ZrI2 is known to have a band gap of 0.1 eV. The valence and conduction bands of VI3 are separated by 0.7 eV.